Laboratory data

PbTiO3 (mean over range, average for anisotropic material, 373 to 873 K) | experimental | linear thermal expansion coefficient -5.4 10⁻⁶/K
VC (film, fcc) | experimental | linear thermal expansion coefficient 6.5 10⁻⁶/K
YBa2Cu3O7 (oxygen-deficient, O7-delta; spans phase transition, 303 to 1173 K) | experimental | linear thermal expansion coefficient 16.9 10⁻⁶/K
SrHfO3 (mean coefficient, undoped) | experimental | linear thermal expansion coefficient 11.3 10⁻⁶/K
Co (1200 K) | experimental | linear thermal expansion coefficient 17.7 10⁻⁶/K
Ba (273 to 373 K) | experimental | linear thermal expansion coefficient 19 10⁻⁶/K
Au (273 to 1173 K) | experimental | linear thermal expansion coefficient 16.556 10⁻⁶/K
Th (473 to 573 K) | experimental | linear thermal expansion coefficient 13.1 10⁻⁶/K
Zr2O(PO4)2 (Cmce, β, orthorhombic, mean linear, from cell parameters, 298 to 1273 K) | experimental | linear thermal expansion coefficient 1.5 10⁻⁶/K
SiC (ceramic, sintered) | experimental | linear thermal expansion coefficient 4.61 10⁻⁶/K
Fe (α, bcc, 293 to 313 K) | experimental | linear thermal expansion coefficient 12.1 10⁻⁶/K
Al2O3 (sapphire, along a) | experimental | linear thermal expansion coefficient 7.5 10⁻⁶/K
SrTiO3 (cubic perovskite) | experimental | linear thermal expansion coefficient 10.8 10⁻⁶/K
KBr (Fm-3m, NaCl structure, 290 K) | experimental | linear thermal expansion coefficient 38.7 10⁻⁶/K
Pb (chemical lead grade, 298 K) | experimental | linear thermal expansion coefficient 29.3 10⁻⁶/K
Cr2O3 | experimental | linear thermal expansion coefficient 7.3 10⁻⁶/K
Cu (polycrystal, electrodeposited, pyrophosphate bath, 293 to 473 K) | experimental | linear thermal expansion coefficient 16.7 10⁻⁶/K
Th (1300 K) | experimental | linear thermal expansion coefficient 14.7 10⁻⁶/K
Mo (purity 99.5-99.95%, 196.8 K) | experimental | linear thermal expansion coefficient 4.6 10⁻⁶/K
BN (F-43m, cubic (zincblende), 200 K) | experimental | linear thermal expansion coefficient 0.5 10⁻⁶/K
ZnO (along c, 100 K) | experimental | linear thermal expansion coefficient -0.62 10⁻⁶/K
Al (fcc) | experimental | linear thermal expansion coefficient 24 10⁻⁶/K
SiO2 (polycrystal, quartz, 200 K) | experimental | linear thermal expansion coefficient 8.5 10⁻⁶/K
CaF2 (100 K) | experimental | linear thermal expansion coefficient 7.52 10⁻⁶/K